Laboratory data

[lab-measured] CsInSnSe4 (cubic): unit cell = a = 14.193 Å
[lab-measured] MgGa2O4 (Fd-3m, spinel): unit cell = a = 8.286 Å